Experimental results

By experiment, one obtains for Eu(IO3)3 (298 K) a formation enthalpy of -308.4 kcal/mol. By experiment, one obtains for UBi2 (P4/nmm, Cu2Sb type, 298 K) a formation enthalpy of -26.3 kcal/mol. Measurements on V2O3 (298 K) yield a formation enthalpy of -299.4 kcal/mol. By experiment, one obtains for MnBi (298 K) a formation enthalpy of -4.7 kcal/mol. Measurements on MnHg yield a formation enthalpy of -1 kcal/mol. By experiment, one obtains for RbOH(H2O) (298 K) a formation enthalpy of -178.98 kcal/mol. By experiment, one obtains for AuSb2 (298.15 K) a formation enthalpy of -2.6 kcal/mol. By experiment, one obtains for Mn(NH3)2Br2 (298.15 K) a formation enthalpy of -154.7 kcal/mol.